Experimental results

composition, source, density [g/cm³]
"TmFeO3 (Pnma, orthorhombic perovskite)", experimental, 8.15
"ZrC (Fm-3m, cubic, NaCl-type, X-ray density)", experimental, 6.59
"MgCO3(H2O)5 (P21/m, lansfordite, calculated from X-ray cell)", experimental, 1.693
TiOBr (293 K), experimental, 4.22
"Yb2PdGe3 (P63/mmc, Lu2CoGa3 type, X-ray density)", experimental, 8.802
"Fe5(PO4)4(OH)2(H2O)2 (P2/c, giniite, measured specific gravity)", experimental, 3.41
TiAl (γ), experimental, 3.7
"Tl (hcp, 293 K)", experimental, 11.8
Al (commercial purity 2S), experimental, 2.694
Al2O3 (α (sapphire)), experimental, 3.97
"Ca(UO2)2(SiO3OH)2(H2O)5 (uranophane-α, from X-ray cell)", experimental, 3.8618
MgAl2O4 (theoretical density), experimental, 3.58
Pt0.8234Ru0.1766 (composition converted from weight percent), experimental, 19.94
"CsF (Fm-3m, NaCl structure, X-ray density, 298 K)", experimental, 4.638
"Ca2SiO4 (II, orthorhombic, 298 K)", experimental, 3.28
"HgS (red, 298 K)", experimental, 8.09
Ge (bulk crystalline), experimental, 5.325
LiCN (298 K), experimental, 1.075
"RbCl (Fm-3m, rock salt, X-ray density, 298 K)", experimental, 2.818
Gd2O3 (cubic), experimental, 7.618
"TiO2 (I41/amd, anatase)", experimental, 3.79
"TiB2 (ceramic, near-full-density sintered or hot-pressed)", experimental, 4.51
"Ag (polycrystal, >99% pure, annealed, 298 K)", experimental, 10.49
"Ba3SiSe5 (orthorhombic, calculated from X-ray cell)", experimental, 5.035